{"formula": "Ca4Al2(CO3)(OH)12(H2O)6", "source": "measured", "density [g/cm³]": 2.1}
{"formula": "PuAl4 (Imma, UAl4 type, X-ray density)", "source": "measured", "density [g/cm³]": 6}
{"formula": "CsZr2(PO4)3 (X-ray density)", "source": "measured", "density [g/cm³]": 3.8}
{"formula": "Cu5FeS4 (bornite, orthorhombic)", "source": "measured", "density [g/cm³]": 5.1}
{"formula": "NpF4", "source": "measured", "density [g/cm³]": 6.8}
{"formula": "Sr10(PO4)6F2 (hexagonal, calculated from X-ray cell)", "source": "measured", "density [g/cm³]": 4.1}
{"formula": "SiO2 (fibrous orthorhombic)", "source": "measured", "density [g/cm³]": 2}
{"formula": "Al2(SO4)3(H2O)18 (alunogen, specific gravity)", "source": "measured", "density [g/cm³]": 1.8}
{"formula": "(NH4)2SiF6 (β (hexagonal))", "source": "measured", "density [g/cm³]": 2.2}
{"formula": "KAuClBr3", "source": "measured", "density [g/cm³]": 4.6}
{"formula": "ZnS (F-43m, sphalerite, 298 K)", "source": "measured", "density [g/cm³]": 4}
{"formula": "W18O49 (whiskers)", "source": "measured", "density [g/cm³]": 7.7}